| Crystal | Eg (eV) |
|---|---|
| Pd3Ag2S | 0 |
| Ag8GeS6 | 1.39 |